- SiC (at 13000 nm): refractive index (measured) 6.86
- Bi4Ge3O12 (at 480 nm): refractive index (measured) 2.149
- Na4AlBeSi4O12Cl (at 589 nm, tugtupite, along c): refractive index (measured) 1.502
- Ca3Al2Si3O12 (Ia-3d, at 589 nm, grossular garnet): refractive index (measured) 1.73
- BaAl2(CO3)2(OH)4(H2O)3 (at 589 nm, hydrodresserite, greatest principal value): refractive index (measured) 1.595
- AgAsS2 (at 589 nm, smithite, middle principal value): refractive index (measured) 3.27
- CdS (film, at 600 nm): refractive index (measured) 2.6
- GaAs: refractive index (measured) 3.655
- (NH4)4Ce(SO4)4(H2O)2 (at 589 nm, greatest principal value): refractive index (measured) 1.606
- Na2Mg4Mn12As2Si12O43(OH)6 (at 589 nm, johninnesite, middle principal value): refractive index (measured) 1.6968
- Al2O3 (at 500 nm, sapphire): refractive index (measured) 1.77
- Al4(OH)3(PO4)3(H2O)9 (at 589 nm, greatest principal value): refractive index (measured) 1.578
- Nd0.1Y0.9Al3(BO3)4 (at 589.3 nm, along c): refractive index (measured) 1.7018
- LiF (film): refractive index (measured) 1.36
- Al4Ta3O13(OH) (at 589 nm, simpsonite, along c): refractive index (measured) 2.025
- (UO2)3(SO4)2(OH)2(H2O)8 (at 589 nm, zippeite, middle principal value): refractive index (measured) 1.717